According to lab measurements, Au (298 K) has an elastic constant C11 of 191 GPa.
In the laboratory, Sn shows an elastic constant C11 of 75 GPa.
According to lab measurements, NaCl (298 K) has an elastic constant C11 of 49 GPa.
In the laboratory, PbTe (Fm-3m, NaCl structure, 298 K) shows an elastic constant C11 of 108 GPa.
According to lab measurements, Zn (hexagonal, adiabatic, 500 K) has an elastic constant C11 of 146 GPa.
According to lab measurements, Al2O3 (sapphire, synthetic sapphire, 293 K) has an elastic constant C11 of 497 GPa.
In the laboratory, CsI (cubic, 298 K) shows an elastic constant C11 of 24 GPa.
In the laboratory, Y3Al5O12 (Ia-3d, garnet, 298 K) shows an elastic constant C11 of 333 GPa.